Laboratory data

Experiment gives TiO2 (P42/mnm, rutile, static) a static permittivity of 100.

Experiment gives Ba0.5Sr0.5TiO3 (ceramic, 298 K) a static permittivity of 1160.